Laboratory data

According to lab measurements, Bi0.5Ca0.25Ba0.25Fe0.5Mn0.25Ti0.25O3 (ceramic, double perovskite, before increased pre-sintering) has a Curie-Weiss temperature of -161 K. According to lab measurements, NiMnF5(H2O)7 (fit 2.2-300 K, uncertainty 2 K) has a Curie-Weiss temperature of 0 K. In the laboratory, MnRh2O4 (Fd-3m, spinel) shows a Curie-Weiss temperature of -25 K. In the laboratory, GdAlO3 (powder, Curie-Weiss fit below 370 K) shows a Curie-Weiss temperature of -4 K. In the laboratory, CoO (f.c.c.) shows a Curie-Weiss temperature of -280 K. In the laboratory, CeIrGe3 (I4mm, BaNiSn3 type) shows a Curie-Weiss temperature of -21 K. According to lab measurements, Tb(Ni0.4Co0.6)2B2C has a Curie-Weiss temperature of 18 K. According to lab measurements, UCu3.8Ga1.2 (P6/mmm, CaCu5 type, fit above 150 K) has a Curie-Weiss temperature of -30 K. According to lab measurements, NiSO4 (fit 288-790 K with temperature-independent term 425e-6 subtracted) has a Curie-Weiss temperature of -20 K. According to lab measurements, Gd0.50Cr0.50 (amorphous) has a Curie-Weiss temperature of 102 K. In the laboratory, TmP shows a Curie-Weiss temperature of -2 K. In the laboratory, La0.5Gd0.5TiO3 (Pnma) shows a Curie-Weiss temperature of -5.2 K. In the laboratory, NiCl2 shows a Curie-Weiss temperature of 68 K. According to lab measurements, PbCuTe2O6 has a Curie-Weiss temperature of -22 K. According to lab measurements, HoBa2Cu3O7 (oxygen deficiency delta unspecified; Curie-Weiss fit) has a Curie-Weiss temperature of -17 K. In the laboratory, VBr2 shows a Curie-Weiss temperature of -335 K. According to lab measurements, Fe2Zr (Fd-3m, C15) has a Curie-Weiss temperature of 643 K. According to lab measurements, Ho2O2S (P-3m1) has a Curie-Weiss temperature of -8 K. According to lab measurements, HoPd2Sn (Fm-3m, L2_1 (Heusler)) has a Curie-Weiss temperature of -6.2 K. According to lab measurements, DyCu4Al8 (I4/mmm, ThMn12 type) has a Curie-Weiss temperature of -5 K. In the laboratory, YbP (Fm-3m, NaCl type) shows a Curie-Weiss temperature of -55 K. According to lab measurements, Bi0.5Ca0.25Pb0.25Fe0.5Mn0.25Ti0.25O3 (ceramic, double perovskite) has a Curie-Weiss temperature of 148 K. According to lab measurements, BiCr0.6Ga0.4O3 (R3c, fit 150-400 K) has a Curie-Weiss temperature of -149 K. In the laboratory, NdB6 (fit 80-300 K) shows a Curie-Weiss temperature of -42 K. According to lab measurements, MnGeO3 (R-3, ilmenite, fit above 300 K) has a Curie-Weiss temperature of -245 K. According to lab measurements, CuCrRhSe4 (Fd-3m, spinel) has a Curie-Weiss temperature of 255 K. According to lab measurements, GdRh4B4 (Curie-Weiss fit just above the ordering temperature) has a Curie-Weiss temperature of 5.6 K. According to lab measurements, Ag2NiFeF7 has a Curie-Weiss temperature of -61 K. According to lab measurements, FeSi (fit above 443 K) has a Curie-Weiss temperature of -107 K. In the laboratory, Fe0.91Co0.09S shows a Curie-Weiss temperature of -1200 K. In the laboratory, RbMnCl3 (cubic, high-pressure phase) shows a Curie-Weiss temperature of -263 K. In the laboratory, (V0.56Mo0.44)2O5 (Curie-Weiss fit above 15 K) shows a Curie-Weiss temperature of -79 K.